composition, source, formation enthalpy [kJ/mol]
PuBi2 (298 K), experimental, -126
CdI2(NH3)2, experimental, -433
"P (amorphous, relative to crystalline P reference phase, 298.15 K)", experimental, -7.5
FeCl3(H2O)6 (monoclinic), experimental, -2224
"CaMg(CO3)2 (dolomite, 298.15 K)", experimental, -2329.9
SnBr4, experimental, -386
CuN3 (298.15 K), experimental, 280.3
PI3 (298 K), experimental, -45.5
"Mn3O4 (nonstoichiometric compound, 298 K)", experimental, -1387
"RbI (Fm-3m, B1, 298.15 K)", experimental, -333.9
"FeTiO3 (R-3, ilmenite, 298.15 K)", experimental, -1231.2
Na2W4O13, experimental, -4311
CoO (298 K), experimental, -239
Ag2CrO4, experimental, -728.36
"FeSO4(H2O)7 (melanterite, 298 K)", experimental, -3014.6
La2Ni7, experimental, -216